Table 8. Band gap of some solids
Material	Eg (eV)
iron carbide (Fe3C)	0
strontium iron niobate (Sr2FeNbO6)	2.06
Fe10Ti10O35	2.5
CeFeGe3	0
TlFeSe2	0.68
triiron aluminide	0